Measured properties

Task: give the experimental result for Dy (α, along c).
Answer: Curie-Weiss temperature 121 K

Q: What Curie-Weiss temperature has been measured for YbAs (Fm-3m, NaCl type)?
A: -25 K.

Task: give the experimental result for K3Fe(CN)6.
Answer: Curie-Weiss temperature -57 K

Task: give the experimental result for CeSi (Pnma, FeB type).
Answer: Curie-Weiss temperature 10 K

Task: give the experimental result for Co2TiO4 (Fd-3m, ceramic, spinel, Curie-Weiss fit 77 to 300 K).
Answer: Curie-Weiss temperature -130 K

Task: give the experimental result for Li7MnN4 (weak ferromagnetic interactions below 8 K).
Answer: Curie-Weiss temperature 10.3 K

Task: give the experimental result for URh2Ge2 (in the basal plane).
Answer: Curie-Weiss temperature -19 K

Q: What Curie-Weiss temperature has been measured for Pr0.4Dy0.6Al2?
A: 46 K.

Q: What Curie-Weiss temperature has been measured for La0.9Ca0.1MnO3 (Curie-Weiss fit at 1610 Oe)?
A: 163 K.

Q: What Curie-Weiss temperature has been measured for GdPd2Si2 (I4/mmm, ThCr2Si2 type)?
A: -45.3 K.

Task: give the experimental result for IrF6.
Answer: Curie-Weiss temperature -30 K

Task: give the experimental result for SrMnF5(H2O) (Curie-Weiss fit, high-temperature region).
Answer: Curie-Weiss temperature -134 K

Q: What Curie-Weiss temperature has been measured for Y0.93Ca0.07MnO3 (Pnma, powder, orthorhombic perovskite, fit above 210 K)?
A: -17 K.

Q: What Curie-Weiss temperature has been measured for NiSO4(H2O)6 (powder, α, fit 91.6-314.1 K, diamagnetism corrected)?
A: -6 K.

Task: give the experimental result for YMn2Zn17.64In2.36 (intrinsic pyrochlore-lattice Mn, extrapolated to zero excess Mn).
Answer: Curie-Weiss temperature -11 K

Task: give the experimental result for YbFe4Sb12 (Im-3, polycrystal, filled skutterudite, fit above 100 K).
Answer: Curie-Weiss temperature 40 K

Q: What Curie-Weiss temperature has been measured for UGa2 (P6/mmm, AlB2 type)?
A: 125 K.

Task: give the experimental result for Gd2Ti2O7.
Answer: Curie-Weiss temperature -9.9 K

Q: What Curie-Weiss temperature has been measured for MnO (Fm-3m)?
A: -698 K.

Task: give the experimental result for CsMg0.92Mn0.08Br3.
Answer: Curie-Weiss temperature -17 K

Q: What Curie-Weiss temperature has been measured for VTe?
A: 0 K.

Task: give the experimental result for CuCrMnO4 (spinel).
Answer: Curie-Weiss temperature -259 K

Q: What Curie-Weiss temperature has been measured for PbCrO3 (Pm-3m)?
A: -240 K.

Q: What Curie-Weiss temperature has been measured for MnO (NaCl type, rhombohedrally distorted)?
A: -610 K.